| formula | unit cell, experimental |
|---|---|
| S (δ-S7, 163 K) | a = 15.105 Å, b = 5.998 Å, c = 15.096 Å |
| CsCl | a = 4.123 Å |
| Th0.98U0.02O2 (powder, 2 wt% UO2, 298 K) | a = 5.591 Å |
| WS2 (P63/mmc, hexagonal P63/mmc) | a = 3.164 Å, c = 12.35 Å |
| Al4(PO4)3(OH)3 (trolleite, monoclinic) | b = 7.11 Å |
| Fe5Cr5Ni (powder, body-centred cubic, similar to A12) | a = 8.88 Å |
| Fe12Zr2P7 (hP21) | a = 9 Å, c = 3.592 Å |
| Cs2ZrF6 (P-3m1, hexagonal) | a = 6.41 Å, c = 5.01 Å |